formula, source, unit cell
"CaCO3 (aragonite, Pmcn setting)", measured, a = 4.962 Å
"AgZn (Pm-3m, β', B2, medium-temperature phase)", measured, a = 3.16 Å
Na0.7FePO4, measured, "a = 10.289 Å, b = 6.082 Å, c = 4.937 Å"
Ni(NH3)6(ClO4)2 (J1_1 (K2PtCl6 type)), measured, a = 11.43 Å
Nb4AlC3 (413 MAX phase), measured, "a = 3.123 Å, c = 24.109 Å"
Mn(NH3)6Cl2 (K2PtCl6 type), measured, a = 10.2 Å
Ba4Ge2PbSe8Br2 (orthorhombic), measured, "a = 12.504 Å, b = 9.496 Å, c = 9.067 Å"
"ZrRh3 (Pm-3m, Cu3Au type)", measured, a = 3.926 Å
"SrMo0.5Co0.5O3 (perovskite, cubic, above 320 C)", measured, a = 7.918 Å
PtGeSe (orthorhombic), measured, "a = 6.015 Å, b = 6.072 Å, c = 5.992 Å"
Ba4Nd7(Si12N23O)(BN3), measured, "a = 12.226 Å, c = 5.446 Å"
"Sn2SI2 (β, orthorhombic)", measured, b = 25.43 Å
"LaPdMg (P-62m, ZrNiAl type)", measured, a = 7.718 Å
"NaNbO3 (orthorhombic δ, 298 K)", measured, "a = 5.568 Å, b = 15.518 Å, c = 5.505 Å"
"CsSc(SO4)2 (P321, powder, trigonal, anhydrous alum type)", measured, a = 5.107 Å
TlCl, measured, a = 3.84 Å
CeNiGe2 (CeNiSi2 type), measured, "a = 4.244 Å, b = 16.747 Å, c = 4.199 Å"
Ho3Ni0.5SnS7 (hexagonal), measured, "a = 9.541 Å, c = 6.184 Å"
Mn3C (Fe3C type), measured, "a = 4.545 Å, b = 5.103 Å, c = 6.787 Å"
Ti2Sn (NiAs type), measured, a = 4.65 Å
"P4S9 (monoclinic, P21/n setting)", measured, "a = 8.555 Å, b = 12.637 Å, c = 12.453 Å"
Mg2Cu (Cb), measured, "a = 5.27 Å, b = 9.05 Å, c = 18.21 Å"
"K (bcc, 0 K)", measured, a = 5.225 Å
Fe2As (tetragonal), measured, "a = 3.634 Å, c = 5.985 Å"
"MnCr2S4 (Fd-3m, spinel)", measured, a = 10.129 Å
NiO (cubic), measured, a = 4.179 Å
Cu2O (cP6), measured, a = 4.26 Å
"DyFe11TiC (I4/mmm, ThMn12 type)", measured, "a = 8.57 Å, c = 4.79 Å"
Mo17O47 (orthorhombic), measured, "a = 21.615 Å, b = 19.632 Å, c = 3.951 Å"
"Ti3Au (Pm-3m, L1_2)", measured, a = 4.096 Å
Zr2Ni7 (monoclinic C2/m), measured, "a = 4.698 Å, b = 8.235 Å, c = 12.193 Å"
Lu (hexagonal), measured, a = 3.51 Å